| Compound | Band gap (eV) |
|---|---|
| BiCuSO | 1.07 |
| SnBi2S4 | 0.54 |